Reported measurements

- Na2MoO4 (I): heat of fusion (measured) 3.6 kcal/mol
- Y: heat of fusion (measured) 2.7 kcal/mol
- TlF (β): heat of fusion (measured) 3.3 kcal/mol
- Mg (hexagonal): heat of fusion (measured) 2.1 kcal/mol
- HF (solid): heat of fusion (measured) 0.94 kcal/mol
- Cu(NO3)2(H2O)6: heat of fusion (measured) 8.7 kcal/mol
- LiBr: heat of fusion (measured) 4 kcal/mol
- Sb (rhombohedral): heat of fusion (measured) 4.7 kcal/mol
- GaCl3: heat of fusion (measured) 2.5 kcal/mol
- SnBr4 (crystal II): heat of fusion (measured) 3 kcal/mol
- ICl: heat of fusion (measured) 2.8 kcal/mol
- KF: heat of fusion (measured) 6.3 kcal/mol